Values from experiment

Researchers measured W (293 K) and found that its heat capacity is 25 J/(mol K).